Values from experiment

formula	linear thermal expansion coefficient (lab-measured) [10⁻⁶/K]
Be2SiO4 (phenacite)	6.4
Mg (473 K)	27
LaNbO4 (C2/c, monoclinic fergusonite-type, average below the monoclinic-tetragonal transition)	15
ZrTiO4 (298 to 773 K)	7.4